Measured properties

formula	Poisson's ratio (experimental)
SiO2 (amorphous, fused silica, 298 K)	0.165